| formula | density [g/cm³], experimental |
|---|---|
| Mn3Al2Si3O12 (garnet, X-ray density, 298 K) | 4.19 |
| Ta (298 K) | 16.68 |